Reported measurements

In the laboratory, Fe35Ni25Co15Cr20Al5 (polycrystal, fcc, annealed at 900 C for 100 h and 1000 C for 50 h) shows a microindentation hardness of 1.8 GPa.
According to lab measurements, Cu2GeTe3 (298 K) has a microindentation hardness of 2.9 GPa.
In the laboratory, MnO (1073 K) shows a microindentation hardness of 0.41 GPa.
In the laboratory, SnO2 (cassiterite, load 0.98 N) shows a microindentation hardness of 14 GPa.
In the laboratory, TaC (ceramic) shows a microindentation hardness of 18 GPa.
In the laboratory, AgGe2P3 shows a microindentation hardness of 6.2 GPa.
In the laboratory, NbSi2 (load 0.5 N) shows a microindentation hardness of 10 GPa.
In the laboratory, NbC0.99 shows a microindentation hardness of 24 GPa.
In the laboratory, Si (Berkovich indenter, 2 N load) shows a microindentation hardness of 11 GPa.
According to lab measurements, Co2B (load 0.5 N, 298 K) has a microindentation hardness of 11 GPa.
According to lab measurements, SiO2 ((0001) face, quartz, load 0.50 N, clear quartz) has a microindentation hardness of 9.7 GPa.